Laboratory data

compound	Debye temperature (lab-measured) [K]
Al (fcc, at T near the Debye temperature, diffraction)	382
PbS (Fm-3m, cubic, 200 K)	227
HCl (solid, low-temperature phase, from 0-20 K, calorimetric)	127.6
B (from specific heat at half the Dulong-Petit value, calorimetric)	1250
Eu8Ga16Ge30 (type-VIII clathrate, diffraction)	214
Rb (from heat capacity at T near half the Debye temperature, calorimetric)	60
Ti2GeC (211 MAX phase, elastic)	728
NaF (from elastic constants, elastic)	472